{"formula": "SiO2 (amorphous, 1 kg load)", "source": "experimental", "Knoop hardness [GPa]": 5.2}
{"formula": "C (Fd-3m, diamond)", "source": "experimental", "Knoop hardness [GPa]": 88}
{"formula": "Ni (Fm-3m, fcc, maximum over indenter orientations and crystal faces)", "source": "experimental", "Knoop hardness [GPa]": 1.15}
{"formula": "SiC (ceramic, 6H, hot pressed, 1 kg load, 92% 6H with minor polytypes)", "source": "experimental", "Knoop hardness [GPa]": 19.5}
{"formula": "SiC (ceramic, 2 kg load, commercial armor ceramic, density 3.10 g/cm3)", "source": "experimental", "Knoop hardness [GPa]": 18.9}
{"formula": "TaSi2 (hexagonal)", "source": "experimental", "Knoop hardness [GPa]": 13.7}
{"formula": "CrB2 (hexagonal)", "source": "experimental", "Knoop hardness [GPa]": 21.1}
{"formula": "EuB6 ((100) face, load 1960 mN, along [010])", "source": "experimental", "Knoop hardness [GPa]": 17.8}
{"formula": "SiC (ceramic, 1 kg load, commercial armor ceramic, density 3.15 g/cm3)", "source": "experimental", "Knoop hardness [GPa]": 27.5}
{"formula": "SiC (hexagonal, minimum over indenter orientations and crystal faces)", "source": "experimental", "Knoop hardness [GPa]": 20.3}
{"formula": "B4C (ceramic, 4 kg load, indents spalled)", "source": "experimental", "Knoop hardness [GPa]": 18.9}
{"formula": "Al6Si2O13 (mullite, 1 kg load)", "source": "experimental", "Knoop hardness [GPa]": 14.5}
{"formula": "C (Fd-3m, (001) face, diamond, type II, load 4.9 N, along [110], 298 K)", "source": "experimental", "Knoop hardness [GPa]": 89.18}
{"formula": "GaN (P63mc, wurtzite, 300 K)", "source": "experimental", "Knoop hardness [GPa]": 15.5}
{"formula": "GaAs (F-43m, film, sphalerite, p-type, Ge-doped laser active layer)", "source": "experimental", "Knoop hardness [GPa]": 5.98}
{"formula": "Al2O3 (R-3c, corundum, white electrofused abrasive grain, 99.78 wt% Al2O3)", "source": "experimental", "Knoop hardness [GPa]": 20.5}